Laboratory data

## CoO (Fm-3m, rock salt, 295 K)
Measured results
Grüneisen parameter: 2.2

## Mg2SiO4 (β, thermodynamic value)
Measured results
Grüneisen parameter: 1.1